formula, source, Vickers hardness [kgf/mm²]
TiZrHf, experimental, 211
"TiN (film, ion-plated hard coating)", experimental, 2400
"Eu (Im-3m, bcc, approximate)", experimental, 20
"TiN (film, approximate, PVD coating on high-speed steel)", experimental, 2500
Ta (99.98% pure), experimental, 70
"Pt0.874Cu0.126 (annealed, composition converted from wt%)", experimental, 80
"CoCrFeNi (polycrystal, fcc, spark plasma sintered)", experimental, 238
UB4, experimental, 2500
"Bi2Te2Se (kawazulite, 50 g load, natural mineral)", experimental, 100
"Cr0.34Al0.66N (film, HV0.05, 1.3-1.8 um PVD coating on cemented carbide)", experimental, 3160
"Si3N4 (ceramic, hot-pressed, 0.5 kg load, 298 K)", experimental, 2200
"B4C (rhombohedral, 298 K)", experimental, 3700
"ZnMn3O7(H2O)3 (chalcophanite, natural mineral, 100 g load, parallel to cleavage)", experimental, 124
HfB2 (VHN50), experimental, 2900
"Pt0.852Co0.148 (polycrystal, annealed, Pt-5 wt% Co)", experimental, 135
"SiO2 (amorphous, fused silica, typical value)", experimental, 720
Er, experimental, 44
"Pt (fcc, annealed)", experimental, 40
CrSi2 (HV 0.10 (0.1 kgf load)), experimental, 1150
"CrB2 (P6/mmm, AlB2 type)", experimental, 1800
NbC (HV 0.05 microhardness), experimental, 2000
"Fe3O4 (magnetite, 100 g load)", experimental, 592
"Ag (film, electrodeposited, nanocrystalline (crystallites about 35 nm))", experimental, 74.6
"Y (polycrystal, approximate, evaluated value, 298 K)", experimental, 60